Laboratory data

| composition | superconducting temperature [K], lab-measured |
|---|---|
| Ti65Nb25Ta10 (polycrystal, nominal composition, cast and homogenized) | 8.4 |
| PrMo6Se8 (Chevrel phase, rhombohedral) | 9.2 |
| LaFeAsO0.94F0.06 | 27 |
| KOs2O6 (Fd-3m, pyrochlore) | 9.6 |
| Cu1.4Mo6Se8 (Chevrel) | 5.8 |
| Re3Zr (I-43m, A12) | 7.4 |
| Ba4C60 (onset) | 6.5 |
| Bi2Sr2CaCu2O8 (Bi-2212, approximate, transition midpoint, annealed at 745 C in 1000 mbar O2) | 87 |